Experiments find that KCrS2 (R-3m, α-NaFeO2 type, hexagonal axes) has a unit cell of a = 3.618 Å, c = 21.16 Å. Experiment gives NiIn2S3.5Se0.5 (Fd-3m, spinel, 298 K) a unit cell of a = 10.574 Å. Experiments find that S (α (A16)) has a unit cell of a = 10.5 Å, b = 12.95 Å, c = 24.6 Å. Experiments find that Al2(PO4)F2(OH)(H2O)7 (fluellite, orthorhombic) has a unit cell of a = 8.546 Å, b = 11.222 Å, c = 21.158 Å.